- CsNO3 (P31m, at 589 nm, trigonal, in the basal plane): refractive index (experimental) 1.554
- Al3(PO4)2(OH)3(H2O)5 (wavellite, yellow light, middle principal value): refractive index (experimental) 1.526
- Ca4Al2Fe2O10 (at 589 nm, brownmillerite, greatest principal value): refractive index (experimental) 2.08
- Cr (at 11.3 nm): refractive index (experimental) 0.9603